Experimental results

According to lab measurements, InAs has a pressure derivative of the bulk modulus of 4.5.